Laboratory data

## Ni (chemical diffusion, 0-16.5 at.% V, for V, 1373 to 1573 K)
Experimental results
diffusion prefactor D0: 0.287 cm²/s

## AuCd (198Au tracer, for Au, 576 to 877 K)
Experimental results
diffusion prefactor D0: 0.17 cm²/s